{"formula": "P4S3 (Pnma, mean of P-S distances, for P-S)", "source": "experimental", "bond length [Å]": 2.1}